Cs2Hg6S7 is a semiconductor. Its band gap is 1.63 eV. HgS is known to have a band gap of 2.0 eV.